Values from experiment

composition	diffusion prefactor D0 (experimental) [cm²/s]
Cu0.785Ni0.215 (polycrystal, for Cu, 1133 to 1343 K)	1.9
Si (low dopant concentration, below 1e18 cm-3, for Bi)	1.08
NaAlSi3O8 (albite, from two temperatures only, for Na, 1123 to 1213 K)	0.00209
KAlSi3O8 (C2/m, orthoclase, natural Or94 grains, cylindrical diffusion model, for Ar, along ac plane, 773 to 1073 K)	0.014
Ge (for In)	20
GaAs (low doping, neutral-vacancy term, for Se)	3000
Cd (for Cd, 473 to 558 K)	0.14
Si (for C)	2
FeO (for Fe, 873 to 1183 K)	6e-05
Ni0.594Co0.192Mn0.214 (for Co, 1273 to 1523 K)	0.86
Zr (Im-3m, β (bcc), for O)	0.045
SiO2 (amorphous, film, P2O5 vapor, N2, for P)	5.73e-05